## ZrB2 (P6/mmm, C32, 298 K)
Experimental results
formation enthalpy: -323 kJ/mol